Laboratory data

Experiments find that CaSiO3 (listed for wollastonite, after its 1463 K transition) has a heat of fusion of 56.066 kJ/mol.
Experiment gives TeO2 a heat of fusion of 29.288 kJ/mol.
Experiments find that Fe has a heat of fusion of 14 kJ/mol.
Experiments find that Cd (hcp) has a heat of fusion of 6.41 kJ/mol.
Experiment gives Y (bcc) a heat of fusion of 11.4 kJ/mol.
Experiment gives WOCl4 (I4) a heat of fusion of 45.4 kJ/mol.
Experiment gives Ag0.325Cd0.675 (δ) a heat of fusion of 8.46 kJ/mol.
Experiment gives Ca2P2O7 (monoclinic) a heat of fusion of 100.83 kJ/mol.
Experiment gives KI (Fm-3m, B1) a heat of fusion of 26.4 kJ/mol.
Experiment gives Ga (orthorhombic) a heat of fusion of 5.57 kJ/mol.
Experiments find that NaAlSi3O8 has a heat of fusion of 64.5 kJ/mol.
Experiment gives GeBr4 a heat of fusion of 12 kJ/mol.
Experiment gives H2O (ice, at the triple point) a heat of fusion of 6 kJ/mol.
Experiment gives PbCl2 (β) a heat of fusion of 21.97 kJ/mol.
Experiment gives PbSeO3 (incongruent) a heat of fusion of 36.28 kJ/mol.
Experiment gives NbO2 (γ) a heat of fusion of 87.9 kJ/mol.
Experiments find that TaCl5 has a heat of fusion of 37.66 kJ/mol.
Experiments find that MoO3 has a heat of fusion of 47.7 kJ/mol.
Experiments find that TeCl4 has a heat of fusion of 18.8 kJ/mol.
Experiments find that Pd has a heat of fusion of 17.1 kJ/mol.
Experiments find that NaCl has a heat of fusion of 28.28 kJ/mol.
Experiments find that N2O4 (solid) has a heat of fusion of 14.66 kJ/mol.
Experiment gives SnBr4 a heat of fusion of 11.92 kJ/mol.
Experiments find that Zr has a heat of fusion of 18.8 kJ/mol.
Experiment gives PbCl2 a heat of fusion of 21.9 kJ/mol.
Experiments find that Mn (δ-cubic) has a heat of fusion of 12.06 kJ/mol.
Experiments find that SiO2 (β-cristobalite) has a heat of fusion of 9.6 kJ/mol.
Experiments find that Sb has a heat of fusion of 20.9 kJ/mol.
Experiments find that Sb2Se3 (rhombic) has a heat of fusion of 54.27 kJ/mol.
Experiments find that NiSi has a heat of fusion of 44.35 kJ/mol.
Experiments find that Ag (Fm-3m, fcc) has a heat of fusion of 11.25 kJ/mol.
Experiment gives CsH a heat of fusion of 15 kJ/mol.